K2Ca(SO4)2(H2O) (P21/m, syngenite, calculated from X-ray cell) by measurement -> density 2.6 g/cm³
BaVO(SiO3)2 (Ama2, suzukiite, from X-ray cell; natural, contains about 3.2% SrO) by measurement -> density 4 g/cm³
Ge (initial density of shock samples) by measurement -> density 5.3 g/cm³
BN (F-43m, zincblende, 298 K) by measurement -> density 3.5 g/cm³